Experimental results

Task: give the experimental result for Al2O3 (1363 K).
Answer: Young's modulus 379 GPa

Q: What Young's modulus has been measured for Sc (hcp)?
A: 74.4 GPa.

Task: give the experimental result for Mo2C (cph (L'3), along boule short axis, approximately perpendicular to c, in the basal plane).
Answer: Young's modulus 566.82 GPa

Q: What Young's modulus has been measured for Co78Si9B13 (amorphous, metallic glass)?
A: 132.7 GPa.

Task: give the experimental result for Mo (bcc).
Answer: Young's modulus 329.8 GPa

Task: give the experimental result for SiC (fibre).
Answer: Young's modulus 379 GPa

Q: What Young's modulus has been measured for Ru (hcp)?
A: 413.8 GPa.

Task: give the experimental result for SiC (ceramic, α, sintered, fully dense, approximate, 298 K).
Answer: Young's modulus 410 GPa

Q: What Young's modulus has been measured for CrN (film, coating on carburised steel)?
A: 327 GPa.

Q: What Young's modulus has been measured for Fe (along [111])?
A: 283 GPa.

Task: give the experimental result for Er (hcp, 300 K).
Answer: Young's modulus 69.9 GPa

Task: give the experimental result for ZnSe.
Answer: Young's modulus 67.2 GPa

Q: What Young's modulus has been measured for Si3N4 (bulk ball)?
A: 310 GPa.

Q: What Young's modulus has been measured for Au (polycrystal, hard drawn)?
A: 78.5 GPa.

Q: What Young's modulus has been measured for ZrBe13 (polycrystal, 94.2% dense, contains BeO, 1643 K)?
A: 117.19 GPa.

Task: give the experimental result for Al (polycrystal, commercial purity, annealed).
Answer: Young's modulus 71 GPa

Q: What Young's modulus has been measured for Cu (polycrystal, annealed, approximate value, 298 K)?
A: 112.78 GPa.

Task: give the experimental result for SiC (ceramic, pressureless-sintered, purity above 98%).
Answer: Young's modulus 400 GPa

Task: give the experimental result for CrN (fcc).
Answer: Young's modulus 400 GPa

Task: give the experimental result for MoSi2 (tetragonal).
Answer: Young's modulus 384 GPa

Task: give the experimental result for Fe2O3 (hematite).
Answer: Young's modulus 275 GPa

Task: give the experimental result for Ca3Ga2Ge3O12 (Ia-3d, garnet, average from measured elastic constants).
Answer: Young's modulus 186 GPa

Q: What Young's modulus has been measured for Al2O3?
A: 460 GPa.

Task: give the experimental result for Al2O3 (ceramic, sintered, density 3.8 g/cm3).
Answer: Young's modulus 340 GPa

Task: give the experimental result for SiC (ceramic, α, hot pressed, 99.35% dense, 1-2 wt% Al, 298 K).
Answer: Young's modulus 445 GPa

Q: What Young's modulus has been measured for Co0.95Pd0.05Te0.05Sb3 (polycrystal)?
A: 137.8 GPa.

Q: What Young's modulus has been measured for Pd82Si18 (amorphous, 298 K)?
A: 78 GPa.

Q: What Young's modulus has been measured for NbTaW (film, bcc)?
A: 316.7 GPa.

Q: What Young's modulus has been measured for Cu (annealed, 293 K)?
A: 128 GPa.

Q: What Young's modulus has been measured for Cs?
A: 1.69 GPa.

Q: What Young's modulus has been measured for BaFe12O19 (ceramic, sintered magnet, 296 K)?
A: 180 GPa.

Task: give the experimental result for Ni (along [110]).
Answer: Young's modulus 233 GPa